Mn (for Mn-Mn) was studied experimentally, and its bond length equals 2.24 Å. PuAl2 (Fd-3m, Cu2Mg type, Al-rich, for Al-Al) was studied experimentally, and its bond length equals 2.775 Å. As measured, Sr (fcc, atomic spacing along slip direction, for Sr-Sr) is found to have a bond length of 4.31 Å. NiZr (crystalline compound, shortest Zr-Zr distance, for Zr-Zr) was studied experimentally, and its bond length equals 3.26 Å. As measured, TiO2 (Pbca, brookite, Ti-O(Ib) bond, shortest, for Ti-O, 553 K) is found to have a bond length of 1.87 Å. As measured, AgZnF3 (Pm-3m, perovskite, for Zn-F) is found to have a bond length of 1.99 Å. MnF2 (P42/mnm, rutile, mean over the coordination polyhedron, for Mn-F) was studied experimentally, and its bond length equals 2.12 Å. InSe (amorphous, for In-Se) was studied experimentally, and its bond length equals 2.6 Å.